## GaAs (fast interstitial diffusion, for Cu, 373 K)
Measured results
diffusion coefficient: 1.8e-09 cm²/s

## ZnSe (for S, 1333 K)
Measured results
diffusion coefficient: 8e-12 cm²/s

## Al (for Mg, 668 K)
Measured results
diffusion coefficient: 6e-11 cm²/s

## Be (for Au, in the basal plane, 938 K)
Measured results
diffusion coefficient: 2.8e-12 cm²/s

## Ca0.8Y0.2F2.2 (CaF2 doped with 20% YF3, for Ca, 1373 K)
Measured results
diffusion coefficient: 1.9e-10 cm²/s

## Fe (α, for N, 1073 K)
Measured results
diffusion coefficient: 1.3e-06 cm²/s

## Nb (polycrystal, for W, 2680 K)
Measured results
diffusion coefficient: 4.58e-09 cm²/s

## Pb (chemical diffusion, dilute In, for In, 593 K)
Measured results
diffusion coefficient: 3.5e-10 cm²/s

## GaAs (GaS source, As overpressure 1 atm, for S, 1098 K)
Measured results
diffusion coefficient: 3.5e-13 cm²/s

## Sn (I41/amd, β, for Cu, along c, 423 K)
Measured results
diffusion coefficient: 8.57e-06 cm²/s

## Fe (austenite, 1 at% C, for C, 1401 K)
Measured results
diffusion coefficient: 1.08e-06 cm²/s

## NiO (for S, 1273 K)
Measured results
diffusion coefficient: 4.7e-13 cm²/s

## NiO (Fm-3m, NaCl type, in O2, for Ni, 1373 K)
Measured results
diffusion coefficient: 1e-11 cm²/s

## Cu (for Cu, 1273 K)
Measured results
diffusion coefficient: 2e-09 cm²/s

## La0.6Sr0.4Co0.6Ni0.4O3 (perovskite, tracer, oxygen-nonstoichiometric O3-x, for O, 1173 K)
Measured results
diffusion coefficient: 3e-07 cm²/s

## Cu (for Fe, 1193 K)
Measured results
diffusion coefficient: 4.63e-10 cm²/s

## Ag0.7745Zn0.2255 (effective (chemical) diffusion coefficient, for Zn, 1023 K)
Measured results
diffusion coefficient: 1.3e-08 cm²/s

## Cd (4 at% Hg initial concentration, for Hg, 475 K)
Measured results
diffusion coefficient: 2.5e-09 cm²/s

## Si (for P, 1373 K)
Measured results
diffusion coefficient: 3.8e-13 cm²/s

## NiCr2O4 (for Cr, 1273 K)
Measured results
diffusion coefficient: 2.8e-13 cm²/s

## CoO (chemical diffusion coefficient, Li-doped x=0.0118, in air, for Co, 1373 K)
Measured results
diffusion coefficient: 8.2e-07 cm²/s

## WO3 (film, chemical diffusion coefficient, sputtered film, for Li)
Measured results
diffusion coefficient: 2.1e-11 cm²/s

## CoO (chemical diffusion coefficient, Li-doped x=0.0118, in air, for Co, 1273 K)
Measured results
diffusion coefficient: 3.7e-07 cm²/s

## LiNi0.8Co0.15Al0.05O2 (layered, approximate, for Li, 298 K)
Measured results
diffusion coefficient: 2e-10 cm²/s

## GaSb (F-43m, zinc blende, for Se, 673 K)
Measured results
diffusion coefficient: 2.4e-13 cm²/s

## Si (for P, 1373 K)
Measured results
diffusion coefficient: 3e-13 cm²/s

## K0.0067Na0.9933 (polycrystal, for Na, 273 K)
Measured results
diffusion coefficient: 1.9e-09 cm²/s

## Ag (for O, 1073 K)
Measured results
diffusion coefficient: 1.8e-05 cm²/s

## Si (for Os, 1553 K)
Measured results
diffusion coefficient: 2e-06 cm²/s

## Cu0.80Pd0.20 (partial (intrinsic) coefficient in chemical gradient, for Cu, 1198 K)
Measured results
diffusion coefficient: 7.85e-11 cm²/s

## CoO (tracer self-diffusion, in 1 atm O2, for Co, 1421 K)
Measured results
diffusion coefficient: 9.5e-09 cm²/s

## U0.05Zr0.95 (polycrystal, for U, 1323 K)
Measured results
diffusion coefficient: 1.85e-09 cm²/s